- NiCr2O4 (tetragonal spinel): Curie temperature (experimental) 70 K
- Gd2Ni17 (disputed; another study reports about 600 K): Curie temperature (experimental) 205 K
- Eu8Ga16Ge30 (Pm-3n, type-I clathrate): Curie temperature (experimental) 33 K
- Tb (lower transition, antiferromagnetic above): Curie temperature (experimental) 222 K
- Lu3Fe5O12 (Ia-3d, garnet, ferrimagnetic Neel point): Curie temperature (experimental) 539 K
- Sr2FeMoO6 (double perovskite, approximate): Curie temperature (experimental) 418 K
- MnNi3 (atomically ordered): Curie temperature (experimental) 750 K
- GdNi2 (amorphous, film): Curie temperature (experimental) 38 K
- Ba4(Zn1.6Co0.4)Fe36O60 (U-type hexaferrite): Curie temperature (experimental) 673 K
- EuSe (antiferromagnetic phase at higher temperature, up to 4.6 K): Curie temperature (experimental) 2.8 K
- UP0.6S0.4 (approximate): Curie temperature (experimental) 130 K
- Ba3Fe2WO9 (P63/mmc, 6H perovskite, weak ferromagnet): Curie temperature (experimental) 330 K
- CrO2: Curie temperature (experimental) 393 K
- Ni76Al24: Curie temperature (experimental) 71.5 K
- Nd0.5Sr0.5MnO3 (approximate; paramagnetic insulator to ferromagnetic metal, antiferromagnetic at lower temperature): Curie temperature (experimental) 255 K
- Fe30Pd50Si12B8 (amorphous): Curie temperature (experimental) 323 K